When Tb is measured, the Curie temperature is 219.6 K.

When Ni50Mn37(In0.2Sn0.8)13 (Fm-3m, L2_1 Heusler austenite, approximate, austenite phase) is measured, the Curie temperature is 290 K.

Researchers measured TbAl2 and found that its Curie temperature is 114 K.

Researchers measured GdAl2 and found that its Curie temperature is 153 K.